Reported measurements

Au (194 K) by measurement -> thermal conductivity 3.12 W/(cm K)
Y3Al5O12 (Ia-3d, garnet, lightly Cr4+-doped laser crystal) by measurement -> thermal conductivity 0.13 W/(cm K)